Reported measurements

Measurements on Cu0.57Zr0.43 (amorphous, approximate, rapidly quenched, from 1.7-10 K data, calorimetric) yield a Debye temperature of 200 K.